The forbidden gap of Tl6SI4 is 2.04 eV.

RbBiGeS4 has a forbidden gap of about 2.23 eV.

The forbidden gap of NiS2 is about 0.27 eV.

Pb3P2S8 has a forbidden gap of 2.4 eV.